Values from experiment

As measured, KCl (at 5000 nm) is found to have a refractive index of 1.5.
As measured, BeAl2O4 (at 589 nm, chrysoberyl, birefringent) is found to have a refractive index of 1.7.
As measured, SiC (at 589 nm, moissanite, hexagonal, mean index) is found to have a refractive index of 2.7.
Xe (solid, 40 K) was studied experimentally, and its refractive index equals 1.5.
NH4I (at 589 nm, 298 K) was studied experimentally, and its refractive index equals 1.7.
As measured, RbFe(SO4)2(H2O)12 (at 656.3 nm, alum) is found to have a refractive index of 1.5.
ZrO2 (at 589 nm, monoclinic, least principal value) was studied experimentally, and its refractive index equals 2.1.
Na6Mo7O24(H2O)22 (yellow light, middle principal value) was studied experimentally, and its refractive index equals 1.6.